Reported measurements

In the laboratory, PbTe (at 2000 nm, 298 K) shows a refractive index of 6.1. In the laboratory, Ag (at 633 nm) shows a refractive index of 0.13. In the laboratory, Ca2Zn0.5Mg0.5(AsO4)2(H2O)2 (at 589 nm, gaitite, least principal value) shows a refractive index of 1.689. According to lab measurements, MnS (at 589 nm, 298 K) has a refractive index of 2.7. According to lab measurements, Na2Mg(SO4)2(H2O)4 (at 589 nm, bloedite) has a refractive index of 1.486. According to lab measurements, Fe2(SO4)3(H2O)6 (at 589 nm, lausenite, greatest principal value) has a refractive index of 1.654. In the laboratory, Cs2SO4 (at 589 nm, orthorhombic, greatest principal value, 298 K) shows a refractive index of 1.5662. In the laboratory, LiNbO3 (at 3e+06 nm, along c) shows a refractive index of 5.66. According to lab measurements, Zn (at 265 nm, in the basal plane) has a refractive index of 0.2806. In the laboratory, (NH4)2Cd2(SO4)3 (at 589 nm) shows a refractive index of 1.606. In the laboratory, AlAsO4(H2O)2 (Pbca, at 589 nm, mansfieldite, middle principal value) shows a refractive index of 1.624. In the laboratory, BeMg3Al8O16 (at 589 nm, taaffeite, in the basal plane) shows a refractive index of 1.723. According to lab measurements, BaF2 (at 546 nm, 293 K) has a refractive index of 1.4759. According to lab measurements, CuAl6(PO4)4(OH)8(H2O)4 (polycrystal, at 589 nm, turquoise, approximate mean index, cryptocrystalline massive material) has a refractive index of 1.62. According to lab measurements, NaAlSi5O12(H2O)3 (at 589 nm, mordenite, greatest principal value) has a refractive index of 1.478. In the laboratory, Na2HAsO4(H2O)12 (at 589 nm, anisotropic crystal) shows a refractive index of 1.4496.